Measured properties

When Fe5Ni4S8 is measured, the unit cell is a = 10.09 Å.

Researchers measured Ca0.8Li0.3Al10.7O17 (R-3m, film, β''-Al2O3 type, single-crystal film) and found that its unit cell is a = 5.61 Å, c = 33.47 Å.

Researchers measured LiMgVO4 (spinel, high-pressure form) and found that its unit cell is a = 8.27 Å.

Researchers measured TlBa2Ca3Cu4O11 (P4/mmm) and found that its unit cell is a = 3.85 Å, c = 19.01 Å.

When Cs2ZnGe3Te8 (orthorhombic) is measured, the unit cell is a = 8.13 Å, b = 13.11 Å, c = 18.83 Å.

When Ni3Ti (P63/mmc, DO24) is measured, the unit cell is a = 5.11 Å, c = 8.32 Å.

Researchers measured CuY3SiS7 (hexagonal) and found that its unit cell is a = 9.84 Å.

When ZnO (P63mc, ceramic, wurtzite, varistor ceramic main phase, small amount of Co dissolved) is measured, the unit cell is a = 3.24 Å, c = 5.19 Å.

When K3H(SO4)2 (deuterated, D in place of H) is measured, the unit cell is a = 9.79 Å, b = 5.68 Å, c = 14.7 Å.

When PuAl3 (PuAl3 type, hP24) is measured, the unit cell is a = 6.1 Å, c = 14.47 Å.

Researchers measured YCr0.5Re0.5B4 (298 K) and found that its unit cell is a = 5.95 Å, b = 11.5 Å, c = 3.53 Å.

When AgP2 (CuP2 type) is measured, the unit cell is a = 6.22 Å, b = 5.06 Å, c = 7.8 Å.

Researchers measured PrFeO3 (perovskite, cubic or pseudocubic cell) and found that its unit cell is a = 3.89 Å.

When Tc5C (fcc carbide, approximate composition, 16.2 at.% C alloy annealed at 800 C) is measured, the unit cell is a = 3.97 Å.

Researchers measured Fe2O3 (γ, defect spinel) and found that its unit cell is a = 8.4 Å.

When Pb3Sc2WO9 (powder, perovskite, face-centred cubic doubled perovskite cell) is measured, the unit cell is a = 8.14 Å.

When CaSO4(H2O)0.5 (P3121, bassanite, trigonal P3_121) is measured, the unit cell is a = 6.98 Å, c = 12.62 Å.

When NiAl2O4 (Fd-3m, H1_1 (spinel type)) is measured, the unit cell is a = 8.06 Å.

Researchers measured LaNi4.6Al0.4 (P6/mmm, CaCu5 type) and found that its unit cell is a = 5.04 Å.

When Eu3Al2.667Si13.333O1.667N21.333 (monoclinic, commensurate composite crystal, monoclinic cell) is measured, the unit cell is a = 14.7 Å, b = 9.04 Å, c = 7.47 Å.

When KMg3AlSi3O10(OH)2 (phlogopite 1M) is measured, the unit cell is a = 5.31 Å, b = 9.21 Å.

Researchers measured Sc (hcp, 298 K) and found that its unit cell is a = 3.31 Å, c = 5.27 Å.

Researchers measured LuCo1.2Ga0.8 (P63/mmc, MgZn2 type) and found that its unit cell is a = 5.15 Å, c = 8.37 Å.

When Cu3Ge (P63/mmc, hcp) is measured, the unit cell is a = 2.63 Å, c = 4.2 Å.

When C (Fd-3m, diamond, 298 K) is measured, the unit cell is a = 3.55 Å.

Researchers measured CaMnF6 (powder, hexagonal) and found that its unit cell is a = 5.21 Å, c = 14.13 Å.

When LiMnF4 (298 K) is measured, the unit cell is a = 5.69 Å, b = 4.63 Å, c = 5.41 Å.

Researchers measured MgMn2O4 (powder, tetragonal spinel) and found that its unit cell is c = 9.31 Å.

Researchers measured Zn3As2 (P42/nmc, D5_9 type) and found that its unit cell is a = 8.34 Å, c = 11.78 Å.

Researchers measured Ni49.9Mn28.5Ga21.6 (Fm-3m, polycrystal, L21 austenite, as-spun fibre, 298 K) and found that its unit cell is a = 5.83 Å.

When GdOF (PbCl2 type, metastable, made at high pressure) is measured, the unit cell is a = 3.74 Å, b = 6.15 Å, c = 6.81 Å.

Researchers measured Na2CO3(H2O)10 (natron) and found that its unit cell is a = 12.76 Å, b = 9.01 Å, c = 13.47 Å.